Reported measurements

## Si (0/- transition, for divacancy)
Lab-measured results
defect level below the conduction band: 0.41 eV

## Si (donor, shallower level, shifts lower with longer anneal, for oxygen thermal donor)
Lab-measured results
defect level below the conduction band: 0.06 eV

## InAs (deep Cr level, thermal ionisation energy, n-type InAs:Cr:Zn, for Cr)
Lab-measured results
defect level below the conduction band: 0.15 eV

## Si (donor, for Pt-H related complex)
Lab-measured results
defect level below the conduction band: 0.5 eV

## GaP (donor, for Sn)
Lab-measured results
defect level below the conduction band: 0.072 eV

## Si (n-type, after pulse annealing, for E-centre)
Lab-measured results
defect level below the conduction band: 0.42 eV

## SiC (P63mc, 6H, donor, third of three inequivalent sites, for N)
Lab-measured results
defect level below the conduction band: 0.143 eV

## Ge (donor (+/0), substitutional, for S)
Lab-measured results
defect level below the conduction band: 0.3 eV

## C (diamond, donor, isolated substitutional, type Ib, for N)
Lab-measured results
defect level below the conduction band: 1.7 eV

## GaP (isoelectronic electron trap, N on P site, for N)
Lab-measured results
defect level below the conduction band: 0.01 eV

## BaF2 (2+ ground state, optical photoionization threshold, for Tm, 298 K)
Lab-measured results
defect level below the conduction band: 1.16 eV

## SiC (P63mc, 4H, acceptor, hexagonal site, for Cr)
Lab-measured results
defect level below the conduction band: 0.15 eV

## Ge (donor or acceptor, for Pt)
Lab-measured results
defect level below the conduction band: 0.2 eV

## Si (acceptor (0/-), isolated atomic hydrogen, for H)
Lab-measured results
defect level below the conduction band: 0.6 eV

## GaN (probable assignment, for Ga vacancy-hydrogen complex)
Lab-measured results
defect level below the conduction band: 2.62 eV

## Ga2O3 (β, acceptor, optical level, Sn-doped, approximate, for split Ga vacancy-interstitial complex)
Lab-measured results
defect level below the conduction band: 2 eV

## CdS (donor, on S site, for I)
Lab-measured results
defect level below the conduction band: 0.03 eV

## Si (oxygen-related level, as-grown n-type float-zone, for O)
Lab-measured results
defect level below the conduction band: 0.14 eV

## Si (acceptor, -/0 transition, for divacancy)
Lab-measured results
defect level below the conduction band: 0.42 eV

## Si (acceptor, substitutional, for Ni)
Lab-measured results
defect level below the conduction band: 0.39 eV

## GaAs (deep acceptor, for Cr)
Lab-measured results
defect level below the conduction band: 0.76 eV

## Si (acceptor, for A center (oxygen-lattice defect complex))
Lab-measured results
defect level below the conduction band: 0.16 eV

## Si (for MnB complex)
Lab-measured results
defect level below the conduction band: 0.55 eV

## Ge (donor, singlet ground state, for P)
Lab-measured results
defect level below the conduction band: 0.0125 eV